Experimental results

Researchers measured PbTe (band curvature mass, single valley, transverse, 298 K) and found that its electron mass is 0.029 m_e.
When PbTe (density-of-states, approximate) is measured, the electron mass is 0.4 m_e.
When AlSb (density-of-states, approximate) is measured, the electron mass is 0.39 m_e.
Researchers measured InSb (from thermoelectric power in high magnetic field) and found that its electron mass is 0.014 m_e.
Researchers measured InSb (zone centre) and found that its electron mass is 0.015 m_e.
When Cd2GeO4 (amorphous) is measured, the electron mass is 0.33 m_e.
When Hg0.8025Cd0.1975Te (9.7e+15 carriers per cm³, n-type, degenerate, at the Fermi level, 4.2 K) is measured, the electron mass is 0.0097 m_e.
Researchers measured InAs (300 K) and found that its electron mass is 0.021 m_e.
When Cu2O (smallest effective mass) is measured, the electron mass is 0.99 m_e.
When CdSb (orthorhombic, transverse) is measured, the electron mass is 0.16 m_e.
When Sn (α, zero-gap semiconductor) is measured, the electron mass is 0.024 m_e.
Researchers measured GaAs (F-43m, zincblende, band edge) and found that its electron mass is 0.067 m_e.
When InAs (F-43m, zincblende) is measured, the electron mass is 0.024 m_e.
When PbTe (Fm-3m, rock salt, density-of-states, total of all valleys, 298 K) is measured, the electron mass is 0.13 m_e.
Researchers measured InSb (4e+18 carriers per cm³, optical mass, degenerate n-type, Te-doped, 298 K) and found that its electron mass is 0.041 m_e.
Researchers measured Ge (density-of-states, all 4 valleys included) and found that its electron mass is 0.56 m_e.